Reported measurements

formula & method & heat capacity [J/(mol K)] \\
\hline
Si (295 K) & experiment & 19.94 \\
Al2O3 (sapphire, 300 K) & experiment & 79.46 \\
Cd (293 K) & experiment & 27 \\
Fe (293 K) & experiment & 25.24 \\
As2Se3 (crystalline, 300 K) & experiment & 123 \\
W (293 K) & experiment & 24.71 \\
In (mean over 0 to 100 C, 273 to 373 K) & experiment & 26.4 \\
Hf (P63/mmc, hcp) & experiment & 25 \\